| compound | optical gap [eV], measured |
|---|---|
| TiO2 (amorphous, film, direct Tauc plot, as-deposited at 200 °C on glass, Tauc plot) | 3.52 |
| WO3 (film, indirect, annealed at 500 °C, oxygen-deficient, Tauc plot) | 3.04 |
| VO2 (monoclinic, semiconducting phase, at very low temperature, optical measurements) | 0.75 |
| ZnO (film, direct allowed, RF sputtered, lowest value of the annealing series, Tauc plot) | 3.12 |
| CdS (film, hexagonal, direct, air annealed with CdCl2, chemical bath pH 9, optical transmission) | 2.3 |
| HfO2 (film, sputtered, UV/Vis Tauc plot) | 5.8 |
| GaN0.02As0.07P0.91 (film, epitaxial layer on GaP, optical absorption) | 1.96 |
| Mg3(VO4)2 (Cmce, fundamental absorption boundary, optical absorption) | 3.85 |
| Ag8SnSe6 (absorption edge, 295 K) | 0.83 |
| LiNbO3 (amorphous, film, laser-deposited in 0.06 mbar oxygen, target melt Li/Nb 1.1, optical absorption, 298 K) | 3.58 |
| Fe2O3 (film, direct Tauc plot, spray-pyrolysed film, optical absorption) | 2.16 |
| TiO2 (I41/amd, powder, anatase, indirect, Kubelka-Munk Tauc extrapolation, diffuse reflectance) | 3.16 |
| Ga2O3 (film, β, direct-allowed Tauc plot, polycrystalline, annealed at 1000 °C, with homo-buffer layer on quartz glass, Tauc plot) | 4.95 |
| WS2 (monolayer, approximate value) | 2.1 |
| SrTiO3 (indirect, photoelectrolysis quantum efficiency) | 3.2 |
| Cd0.93Hg0.07Te (film, electrodeposited, annealed at 300 C, optical absorption) | 1.32 |